{"formula": "CuF2", "source": "measured", "cohesive energy [eV per atom]": 3.55}
{"formula": "FeBr3", "source": "measured", "cohesive energy [eV per atom]": 2.64}